Measured properties

Researchers measured C (Fd-3m, polycrystal, diamond, CVD, 298 K) and found that its heat capacity is 6 J/(mol K).

Researchers measured ZrC0.94 (300 K) and found that its heat capacity is 37 J/(mol K).

When VN (cubic) is measured, the heat capacity is 41 J/(mol K).

Researchers measured Mg2Si (298 K) and found that its heat capacity is 68 J/(mol K).